The band gap in zirconium vanadate amounts to 2.05 eV. Ba3S(GeOS3) possesses a band gap of about 3.63 eV.